composition & method & Young's modulus [GPa] \\
\hline
Ni (whisker) & experiment & 217 \\
Cr2AlC (211 MAX phase) & experiment & 288 \\
AlN (whisker, along its axis) & experiment & 345 \\
Al2O3 (α, single-crystal fibre, along fibre axis) & experiment & 450 \\